Reported measurements

compound, source, diffusion coefficient [cm²/s]
"MgO (presumed lattice diffusion, from slower second stage of exchange, for O, 1173 K)", experimental, 2.2e-22
"Cu2O (oxygen pressure 5e-4 atm, for O, 1316 K)", experimental, 1.7e-10
"CoFe2O4 (self-diffusion, depends on oxygen pressure, for Co, 1403 K)", experimental, 3.5e-11